Laboratory data

## LiB(OH)4(H2O)6 (P3)
Lab-measured results
unit cell: c = 6.177 Å

## Tc
Lab-measured results
unit cell: a = 2.741 Å, c = 4.399 Å

## AgSbTe2 (LiFeO2 structure)
Lab-measured results
unit cell: a = 6.078 Å

## LiAg (Pm-3m, CsCl type)
Lab-measured results
unit cell: a = 3.168 Å

## CuSe2Cl (monoclinic)
Lab-measured results
unit cell: a = 7.724 Å, b = 4.655 Å, c = 14.573 Å

## Sr1.273CoO3 (2H-BaNiO3-related composite structure)
Lab-measured results
unit cell: a = 9.508 Å

## TaS2 (2H)
Lab-measured results
unit cell: a = 3.315 Å

## TbCo1.8B2 (I4/mmm, 298 K)
Lab-measured results
unit cell: a = 3.567 Å, c = 9.489 Å

## Cu2Mg (cubic fcc)
Lab-measured results
unit cell: a = 7.066 Å

## AgVO3 (α)
Lab-measured results
unit cell: a = 10.437 Å, b = 9.89 Å, c = 5.532 Å

## Pb10Ge2P2Cr2O24F2 (P63/m, powder, apatite, nominal composition)
Lab-measured results
unit cell: a = 10.14 Å, c = 7.45 Å

## PuC (Fm-3m, NaCl type, carbon-deficient phase)
Lab-measured results
unit cell: a = 4.968 Å